Laboratory data

In the laboratory, Tm6Mn23 shows a saturation moment per atom of 1.1 μB.

In the laboratory, Co shows a saturation moment per atom of 1.72 μB.